- Ge (field along [111], heavy holes, 1 K): hole mass (experimental) 0.377 m_e